Reported measurements

| formula | unit cell, lab-measured |
|---|---|
| TiZn3 (Pm-3m, Cu3Au type (L1_2)) | a = 3.932 Å |
| MnCO3 (rhodochrosite) | a = 4.777 Å, c = 15.664 Å |
| PbAs2S4 (sartorite, pseudocell) | a = 19.62 Å, b = 7.89 Å, c = 4.19 Å |
| HfRhSn (P-62m, Fe2P type) | a = 7.318 Å, c = 3.577 Å |
| PoO2 (Fm-3m, α, fluorite) | a = 5.687 Å |
| Ti2ZrHf0.5VNb0.5 (Im-3m, polycrystal, bcc, as-cast, arc-melted) | a = 3.345 Å |
| Pd2ZrAl (Fm-3m, polycrystal, L2_1) | a = 6.39 Å |
| Au4In3Sn3 (P63/mmc, Pt2Sn3 type) | a = 4.5 Å, c = 13.11 Å |
| MoP2 (MoP2 type (oC12)) | a = 3.145 Å, b = 11.184 Å, c = 4.984 Å |
| U3O7 (α, tetragonal) | a = 5.46 Å |
| FeCo (α) | a = 2.855 Å |
| Cu1.9Ge1.1P0.3S2.7 (solid solution, 90 mol% Cu2GeS3) | a = 5.29 Å |
| HNO3 (monoclinic) | a = 16.23 Å, b = 8.57 Å, c = 6.31 Å |
| Na2Co(CNS)4(H2O)8 (julienite, monoclinic cell) | a = 18.941 Å, b = 19.209 Å, c = 5.46 Å |
| CsBr | a = 4.29 Å |
| NaNbO3 (Pm-3m, cubic perovskite) | a = 3.949 Å |
| CuAg7HgPb7Sb24S48 (andreadiniite) | c = 13.001 Å |
| Zr (P63/mmc, α-hcp, along c) | c = 5.133 Å |
| Au0.354Ag0.646 | a = 4.079 Å |
| Nb2O5 (β) | a = 22.1 Å |
| As (arsenolamprite (orthorhombic, black phosphorus type)) | a = 3.63 Å, b = 4.45 Å, c = 10.96 Å |
| PdSb (hexagonal) | a = 4.078 Å, c = 5.591 Å |
| Mn0.99CoGe1.01 (powder, TiNiSi type, 298 K) | a = 5.947 Å, b = 3.822 Å, c = 7.046 Å |
| (SnSe)1.05MoSe2 (film, misfit layer compound, MoSe2 subsystem of misfit compound) | a = 3.308 Å |
| EuAgAs (P63/mmc, Ni2In type) | a = 4.516 Å, c = 8.107 Å |
| Cs3Bi2Cl9 (P-3m1, trigonal high-temperature modification, 298 K) | a = 7.671 Å, c = 9.458 Å |
| Ga2.8O3.5N0.5 (film, cubic) | a = 8.2 Å |
| NH4GaF4 (TlAlF4-related) | a = 3.71 Å, c = 6.39 Å |
| RbCuCl3 (powder, γ, 4.2 K) | a = 11.932 Å, b = 6.844 Å, c = 12.244 Å |
| NH4Cl (Pm-3m, B2 (CsCl type), phase stable below 457 K) | a = 3.86 Å |
| BC3N (cubic) | a = 3.586 Å |
| LiNbO3 (R3c, near-stoichiometric composition, 298 K) | a = 5.147 Å, c = 13.856 Å |